composition & method & Young's modulus [GPa] \\
\hline
ZrBe13 (polycrystal, 94.4% dense, contains BeO, 1533 K) & experiment & 276 \\
Ti (polycrystal, wire) & experiment & 115 \\
Cu0.903Zn0.097 (Fm-3m, α (fcc)) & experiment & 117 \\
Si3N4 (ceramic, hot-pressed, rough typical value) & experiment & 300 \\
C (monolayer, graphene) & experiment & 1100 \\
Al87Fe6.7Gd6.3 (amorphous, annealed 5 min at 190 C) & experiment & 46 \\
Ni (fcc) & experiment & 207 \\
CaMgSi2O6 (diopside, isotropic mean value for mineral) & experiment & 160 \\
MnPS3 (few-layer exfoliated flake, about 6.5 nm thick; value is thickness-dependent, in the basal plane) & experiment & 40 \\
Zr (polycrystal, quasistatic, commercial heat-exchanger material, 525 K) & experiment & 80 \\
Ti (wire, 298 K) & experiment & 103 \\
Zr41Ti14Cu12.5Ni10Be22.5 (amorphous) & experiment & 101 \\
SiC (ceramic) & experiment & 392 \\
Pb (polycrystal, annealed) & experiment & 16 \\
Zn (low reliability) & experiment & 118 \\
Mo (approximate value, 298 K) & experiment & 320 \\